Measured properties

[experimental] CoNH4P3O9 (benitoite type): unit cell = a = 6.695 Å, c = 9.819 Å
[experimental] Sb2O5 (monoclinic, axes may be relabelled to match related structures): unit cell = a = 12.646 Å, b = 4.782 Å, c = 5.425 Å
[experimental] GeS (orthorhombic): unit cell = a = 4.3 Å, b = 10.44 Å, c = 3.65 Å
[experimental] Ni2MnGa (cubic austenite): unit cell = a = 5.82 Å
[experimental] Pr (293 K): unit cell = a = 3.67 Å, c = 11.84 Å
[experimental] DyCo2Fe2B (P6/mmm, CeCo4B type, 298 K): unit cell = a = 5.052 Å, c = 6.884 Å
[experimental] CsZnErTe3 (orthorhombic, 153 K): unit cell = a = 4.36 Å, b = 16.706 Å, c = 11.534 Å
[experimental] Ga2O3 (P63mc, ε, hexagonal): unit cell = a = 2.906 Å
[experimental] PrNiO3 (orthorhombic, bulk): unit cell = a = 5.42 Å, b = 5.38 Å, c = 7.63 Å
[experimental] Zr0.905Y0.19O2.095 (Fm-3m, cubic fluorite, 9.5 mol% Y2O3, approximate value): unit cell = a = 5.13 Å
[experimental] Sn (body-centred tetragonal, 298 K): unit cell = a = 5.831 Å, c = 3.182 Å
[experimental] NH4Br (Fm-3m, NaCl type, 523 K): unit cell = a = 6.9 Å
[experimental] CuTmS2 (orthorhombic CuErS2 type): unit cell = a = 6.24 Å, b = 13.53 Å, c = 3.89 Å
[experimental] Co(NH3)6I3: unit cell = a = 10.88 Å
[experimental] Mo (Im-3m, bcc): unit cell = a = 3.142 Å
[experimental] Ta3O7F (orthorhombic, cell 6.478 x 10.496 x 3.907 A): unit cell = a = 6.478 Å, b = 10.496 Å, c = 3.907 Å